Laboratory data

composition & method & hole mobility [cm²/(V s)] \\
\hline
CoP3 (3.3e+19 carriers per cm³, skutterudite, 298 K) & experiment & 748 \\
Hg0.786Cd0.214Te (6e+14 carriers per cm³, n-type sample, intrinsic holes from multicarrier analysis, Hall, 100 K) & experiment & 500 \\
GaAs (film, 4.8e+15 carriers per cm³, p-type, Ge-doped, strongly compensated, MBE at 610 C, Hall, 300 K) & experiment & 319 \\
C (Fd-3m, diamond, B-implanted at MeV energy) & experiment & 600 \\
C (monolayer, 6.2e+20 carriers per cm³, graphene, p-type, CVD-grown, transferred film, in the basal plane, Hall, 300 K) & experiment & 675 \\
ZnSe (F-43m, zincblende, typical moderately doped material, 300 K) & experiment & 30 \\
GaN (film, p-type, Mg-doped, after deuteration and reactivation at 850 C, peak value, Hall, 205 K) & experiment & 9.2 \\
CuFeSe2 (p-type, no anisotropy, 300 K) & experiment & 20 \\
ZnO (film, 1e+18 carriers per cm³, p-type, As-doped, approximate value, Hall, 298 K) & experiment & 35 \\
GaAs (sheet mobility of Mg-implanted p-type layer, 2e14 cm-2 at 80 keV, annealed 700 C, Hall) & experiment & 89 \\
GaN (film, p-type, Mg-doped, annealed at 850 C, Hall, 300 K) & experiment & 6.4 \\
GeTe & experiment & 70 \\
InSb (5.8e+15 carriers per cm³, p-type, bulk of a bicrystal, NA-ND given as carriers, 77 K) & experiment & 4600 \\
CuSnCrSe4 (Fd-3m, polycrystal, spinel, p-type, hot-pressed, >90% dense, Hall, 298 K) & experiment & 5 \\
ZnTe (F-43m, zincblende, intrinsic, 300 K) & experiment & 110 \\
PbSe & experiment & 640 \\